Measured properties

Pb4Te6Ta10O41 (monoclinic) by measurement -> unit cell a = 23.412 Å, b = 20.114 Å, c = 7.501 Å
Ni56.6P4.6Sn38.8 (P63/mmc, Ni3Sn2 HT, InNi2 type, composition from microprobe) by measurement -> unit cell a = 4.054 Å, c = 5.146 Å
Al2OSiO4 (sillimanite) by measurement -> unit cell a = 7.484 Å, b = 7.673 Å, c = 5.771 Å
MoO3(H2O) (α, triclinic) by measurement -> unit cell a = 7.388 Å, b = 3.7 Å, c = 6.673 Å
Ag5Zn8 (I-43m, gamma-brass type) by measurement -> unit cell a = 9.327 Å
Bi0.3Ca1.7MnO4 (I4/mmm, K2NiF4 type) by measurement -> unit cell a = 3.685 Å, c = 12.08 Å
Fe2Ca3(SiO4)3 (andradite) by measurement -> unit cell a = 12.03 Å
Ca5(PO4)3F (apatite) by measurement -> unit cell a = 9.39 Å, c = 6.89 Å
CaAg2H (powder, orthorhombic) by measurement -> unit cell a = 5.45 Å, b = 5.19 Å, c = 9.86 Å
CaB2Si2O8 (powder, danburite, 298 K) by measurement -> unit cell a = 8.042 Å, b = 7.731 Å, c = 8.761 Å
AgAuZn2 (Fm-3m, L2_1 Cu2MnAl type, slow cooled to room temperature) by measurement -> unit cell a = 6.296 Å
TiP2O7 (Pa-3, cubic) by measurement -> unit cell a = 23.592 Å
Al7Cu2Mo (orthorhombic) by measurement -> unit cell a = 5.052 Å, b = 8.413 Å, c = 19.685 Å
Pb10(PO4)6F2 (apatite) by measurement -> unit cell a = 9.76 Å, c = 7.29 Å
Ni50Mn34Al16 (14M martensite) by measurement -> unit cell a = 4.31 Å, b = 2.71 Å, c = 29.6 Å
(NH4)2.58Al21.81O34 (β-Al2O3) by measurement -> unit cell a = 5.596 Å, c = 22.888 Å
Na0.55Mn2O4(H2O)1.5 (powder, birnessite, 298 K) by measurement -> unit cell a = 5.174 Å, b = 2.85 Å, c = 7.336 Å
BaZn(VO)(PO4)2 by measurement -> unit cell a = 8.814 Å, b = 9.039 Å, c = 18.538 Å
Gd3Al2 (P42/mnm, Zr3Al2 type) by measurement -> unit cell a = 8.329 Å, c = 7.578 Å
Sr2IrO4 (I41/a, tetragonal) by measurement -> unit cell a = 5.485 Å, c = 25.804 Å
Cu3HoS3 (P-3, trigonal) by measurement -> unit cell a = 3.876 Å, c = 6.36 Å
As (R-3m, A7 (arsenic type), R-3m) by measurement -> unit cell a = 3.75 Å, c = 10.5 Å
NiAl (Pm-3m, B2) by measurement -> unit cell a = 2.881 Å
K3GaF6 (Fm-3m, cubic cryolite type) by measurement -> unit cell a = 8.528 Å